Reported measurements

## BaAl2Si2O8 (paracelsian, given as c sin beta, beta 90±0.5 deg)
Measured results
unit cell: c = 8.578 Å

## K5.68Fe20.368S26.925 (I4/mmm, bartonite)
Measured results
unit cell: a = 10.424 Å, c = 20.626 Å

## Fe2B (tetragonal)
Measured results
unit cell: a = 5.078 Å, c = 4.249 Å

## Pu2Co (P-62m, Fe2P type)
Measured results
unit cell: a = 7.762 Å, c = 3.649 Å

## Ca(UO2)3(CO3)2O2(H2O)6 (fontanite, indexed as orthorhombic, a and c swapped relative to P21/n cell)
Measured results
unit cell: a = 15.337 Å, c = 6.931 Å

## Mg0.5Fe0.5Ti2O5 (pseudobrookite)
Measured results
unit cell: a = 9.776 Å, b = 10.021 Å, c = 3.748 Å

## Cu4SnS4 (β, orthorhombic)
Measured results
unit cell: a = 13.558 Å

## ZrC (Fm-3m, NaCl type)
Measured results
unit cell: a = 4.69 Å

## FeTe (P4/nmm, polycrystal, tetragonal, 300 K)
Measured results
unit cell: a = 3.822 Å, c = 6.281 Å

## UO2.37 (monoclinic, synthesised at 30-40 kbar)
Measured results
unit cell: a = 5.378 Å, b = 5.559 Å, c = 5.378 Å

## VO2 (powder, M1 (monoclinic, MoO2 type), 295 K)
Measured results
unit cell: a = 5.752 Å, b = 4.526 Å, c = 5.379 Å

## TiO2 (I41/amd, powder, anatase, doped with 0.7% V)
Measured results
unit cell: a = 3.784 Å, c = 9.509 Å

## SmAl12O18N (hexagonal)
Measured results
unit cell: a = 5.567 Å

## Zn0.84In0.24Cr1.78Se4 (Fd-3m, spinel)
Measured results
unit cell: a = 10.509 Å

## Rh2MnSb (tetragonally distorted Heusler)
Measured results
unit cell: a = 5.898 Å, c = 6.987 Å

## TiAs (NiAs type)
Measured results
unit cell: a = 3.64 Å

## ZrSiO4 (I41/amd, zircon)
Measured results
unit cell: a = 6.59 Å, c = 5.99 Å

## Na6K2Si6Al6O24(SO4)(H2O)2 (P63, pitiglianoite)
Measured results
unit cell: a = 22.121 Å, c = 5.211 Å

## Li
Measured results
unit cell: a = 3.46 Å

## Na2Co3(OH)2(VO4)2
Measured results
unit cell: a = 14.585 Å, b = 5.955 Å, c = 5.141 Å

## Ca2Cu(OH)4(B(OH)4)2 (henmilite)
Measured results
unit cell: a = 5.762 Å, b = 7.977 Å, c = 5.649 Å

## Cr2F5 (monoclinic, 298 K)
Measured results
unit cell: c = 7.44 Å

## Yb0.33TaO3 (monoclinic perovskite, unique angle gamma 91.6 deg)
Measured results
unit cell: a = 3.79 Å, b = 3.8 Å, c = 7.7 Å

## H2 (hexagonal, solid obtained by cooling)
Measured results
unit cell: a = 3.75 Å

## Fe (Im-3m, polycrystal, bcc, high-purity vacuum-melted iron, 298 K)
Measured results
unit cell: a = 2.866 Å

## Pt72Sb14Si14 (P4/mmm, powder, AsPd5Tl type)
Measured results
unit cell: a = 3.951 Å, c = 7.027 Å

## Ni13P3Sn8 (T4, Ni13P3Sn8 type, triclinic)
Measured results
unit cell: c = 13.181 Å

## Pr0.36Ca0.64MnO3 (polycrystal, orthorhombic)
Measured results
unit cell: a = 5.366 Å, b = 5.375 Å, c = 7.56 Å

## Nb0.524N0.476 (pressed Nb powder nitrided at 1450 C)
Measured results
unit cell: a = 4.391 Å

## ZnFe2(SO4)4(H2O)14 (lishizhenite)
Measured results
unit cell: a = 6.477 Å, b = 15.298 Å, c = 6.309 Å

## Cd(CN)2 (anti-Cu2O type)
Measured results
unit cell: a = 6.32 Å

## W2C (L'3)
Measured results
unit cell: a = 3 Å, c = 4.72 Å